Experimental results

| compound | melting point [°C], lab-measured |
|---|---|
| TmGaSb2 (incongruent) | 907 |
| Tm | 1540 |
| Na2B4O7(H2O)10 (C2/c, borax) | 75 |
| NaAlSi3O8 (sodium feldspar, congruent) | 1118 |
| P2O5 (orthorhombic) | 562 |
| PuF6 (orthorhombic, triple point) | 51.59 |
| BaCO3Na2CO3 | 790 |
| SiB6 (orthorhombic) | 1900 |
| SrO | 2650 |
| Fe (Im-3m, δ (bcc)) | 1536 |
| ZnF2 | 950 |
| XeF2 (solid) | 127 |
| Mg41Nd5 (incongruent, peritectic to liquid + Mg3Nd) | 560 |
| Fe (δ) | 1540 |
| KH2PO4 | 260 |
| ZnSe (under about 2 atm pressure) | 1520 |
| MgFe2O4 (magnesioferrite) | 1770 |
| KBr | 731 |
| V (cubic) | 1910 |
| As (rhombohedral, at 28 atm) | 817 |
| CeC2 | 2420 |
| Ag3Sn (incongruent) | 480 |
| KAlSi3O8 (microcline) | 1200 |
| Zr | 1870 |